{"formula": "Cr2Se3 (monolayer, MBE-grown, weak ferromagnetism, approximate)", "source": "experimental", "Curie temperature [K]": 200}
{"formula": "URuSn (P-62m, ZrNiAl type)", "source": "experimental", "Curie temperature [K]": 53}
{"formula": "ErRh4B4 (approximate, first-order transition from superconducting to ferromagnetic normal state)", "source": "experimental", "Curie temperature [K]": 0.9}
{"formula": "Mn1.13Ni1.03Fe0.23Ge0.61 (P63/mmc, polycrystal, Ni2In type, melt-spun ribbon, at 0.1 T)", "source": "experimental", "Curie temperature [K]": 186}